By experiment, one obtains for CrO2F2 (VOF3 type, at 1.18 bar) a melting point of 32 °C.

By experiment, one obtains for TlF (orthorhombic) a melting point of 326 °C.

By experiment, one obtains for K2TaF7 (β) a melting point of 775 °C.

By experiment, one obtains for Mg41Nd5 (incongruent, peritectic to liquid + Mg3Nd) a melting point of 560 °C.

Measurements on Nb3Sn (melts with decomposition) yield a melting point of 2130 °C.

By experiment, one obtains for Pu2S3 (congruent) a melting point of 1720 °C.

By experiment, one obtains for CeCl3(H2O)7 a melting point of 90 °C.

Measurements on Ba yield a melting point of 722 °C.

By experiment, one obtains for Zr4Si (P63/mmc, D0_19) a melting point of 1630 °C.

Measurements on PF5 yield a melting point of -94 °C.

Measurements on SiO2 (high cristobalite (α-cristobalite in source)) yield a melting point of 1720 °C.

Measurements on K2Si4O9 yield a melting point of 765 °C.

By experiment, one obtains for LaFeO3 (approximate) a melting point of 1870 °C.

By experiment, one obtains for Ca3Ti2O7 a melting point of 1750 °C.

By experiment, one obtains for Al(PO3)3 (meta) a melting point of 1520 °C.

Measurements on CrCl3(H2O)6 (bright green isomer, (Cr(H2O)4Cl2)Cl.2H2O) yield a melting point of 95 °C.